Re (673 K) by measurement -> Young's modulus 422 GPa